Values from experiment

Experiments find that AlFeF5(H2O)7 (relative to metallic Fe, for Fe, 195 K) has an isomer shift of 1.3 mm/s.
Experiments find that NiH0.7 (relative to 57Fe in pure Ni; dilute 57Co source in electrolytically hydrogenated Ni; composition approximate, for Fe, 77 K) has an isomer shift of 0.44 mm/s.
Experiment gives TeI4 (against 125I/Cu, for Te) an isomer shift of 1.4 mm/s.
Experiment gives RuO2 (relative to Ru metal, for Ru, 4.2 K) an isomer shift of -0.23 mm/s.
Experiments find that CsSn2F5 (against alpha-Sn, for Sn, 80 K) has an isomer shift of 1.1 mm/s.
Experiment gives SbI3 (relative to ZnTe source, for I, 85 K) an isomer shift of 0.54 mm/s.
Experiment gives EuF3 (powder, relative to EuS, 151Eu resonance, for Eu) an isomer shift of 12 mm/s.
Experiment gives SrRuO3 (distorted perovskite, relative to metallic ruthenium, for Ru, 4.2 K) an isomer shift of -0.33 mm/s.
Experiments find that DyCo2.5Fe1.5B (6i site, relative to alpha-Fe, for Fe, 85 K) has an isomer shift of 0.004 mm/s.
Experiment gives GdZn (Pm-3m, CsCl type, relative to Sm-doped LaAl2 source at 4.2 K, for Gd, 4.2 K) an isomer shift of -0.18 mm/s.
Experiments find that FeCl2(H2O)1 (relative to Fe metal, for Fe, 298 K) has an isomer shift of 1.1 mm/s.
Experiments find that Os (relative to Ir metal; 193Ir in Os host, for Ir) has an isomer shift of 0.54 mm/s.
Experiment gives EuCl2 (153Eu 97-keV transition, relative to Eu2O3, for Eu, 4.2 K) an isomer shift of 17 mm/s.
Experiment gives Fe4(Fe(CN)6)3 (Turnbull's blue, low-spin Fe(II) site, relative to iron metal at room temperature, for Fe, 77 K) an isomer shift of -0.07 mm/s.
Experiments find that Fe3C (film, relative to α-Fe, for Fe, 298 K) has an isomer shift of 0.16 mm/s.
Experiments find that EuFe2(As0.87P0.13)2 (relative to metallic iron, total spectral shift, for Fe, 4.2 K) has an isomer shift of 0.5 mm/s.